composition, source, linear thermal expansion coefficient [10⁻⁶/K]
Mg (273 to 373 K), measured, 25.5
"Sn (slope at 0 C from quadratic length fit, 273 K)", measured, 20.33
"Si3N4 (ceramic, typical value)", measured, 2.5
ThO2 (293 K), measured, 8
GaSb (600 K), measured, 6.4
Y3AlFe4O12 (300 K), measured, 8.5
TaB2 (300 to 1300 K), measured, 8.2
"SiO2 (quartz, mean over range including alpha-beta transition, 293 to 873 K)", measured, 21
"Al2O3 (in the basal plane, 2100 K)", measured, 9.032
Dy (300 K), measured, 9.6
"TiN (ceramic, 273 to 1273 K)", measured, 8.5
"ZnSe (polycrystal, 293 to 443 K)", measured, 7.57
"LiNbO3 (R3c, congruent composition, along c, 293 K)", measured, 5
Mg (298 K), measured, 25.74
"SiO2 (amorphous, vitreous, 298 to 1273 K)", measured, 0.564
"La9.67Si5AlO26 (P63, ceramic, apatite, 97.4% dense, 373 to 1173 K)", measured, 9.92
"FeTiO3 (R-3, ilmenite, along c, 300 K)", measured, 7.6
"MgF2 (along c, 500 K)", measured, 17
"Cu (commercial-purity copper, 293 to 473 K)", measured, 17.28
La (500 K), measured, 6.5
HfO2 (monoclinic), measured, 5.6
Pt0.678Rh0.322 (273 to 983 K), measured, 10.9
"SiO2 (amorphous, Corning 7940 fused silica, 299.15 K)", measured, 0.472
"LaGaO3 (orthorhombic, 298 K)", measured, 10.55
"Zr (α, in the basal plane, 293 K)", measured, 5.644
"Cu (commercial purity, oxygen-bearing, 293 to 373 K)", measured, 16.92
Er (150 K), measured, 8.4
"NH4Cl (solid, 313 K)", measured, 62.5
"TiB2 (along c, 300 to 1000 K)", measured, 8.65
"AlN (P63mc, ceramic, wurtzite, 298 to 1273 K)", measured, 5.6
VC (cubic), measured, 7.16
"Co (hcp, 298 K)", measured, 12.4